Values from experiment

Experiment gives Fe40Ni38Mo4B18 (amorphous) a saturation magnetostriction of 9 10⁻⁶.
Experiments find that FeCo (bcc, along [100], 298 K) has a saturation magnetostriction of 140 10⁻⁶.
Experiment gives Fe78Si9B13 (amorphous) a saturation magnetostriction of 30 10⁻⁶.
Experiments find that Fe (polycrystal, electrolytic iron) has a saturation magnetostriction of -9 10⁻⁶.
Experiment gives MgFe2O4 (spinel, along [111]) a saturation magnetostriction of -1 10⁻⁶.
Experiments find that Fe0.751Al0.249 (polycrystal, untextured, slowly cooled from 750 C, 298 K) has a saturation magnetostriction of 40.7 10⁻⁶.
Experiments find that Fe4N has a saturation magnetostriction of -143 10⁻⁶.
Experiment gives Ni70Fe27B3 (film, fcc, electroless-deposited) a saturation magnetostriction of 5 10⁻⁶.
Experiments find that Fe3O4 (spinel, along [100]) has a saturation magnetostriction of -19 10⁻⁶.
Experiment gives Fe0.933Si0.067 (3.5% Si, taken as weight percent, along [111], 293 K) a saturation magnetostriction of -2.3 10⁻⁶.
Experiment gives Fe3O4 (Fd-3m, spinel, along [111], 124 K) a saturation magnetostriction of 55 10⁻⁶.
Experiments find that Co0.4Fe0.6 (polycrystal, 298 K) has a saturation magnetostriction of 64 10⁻⁶.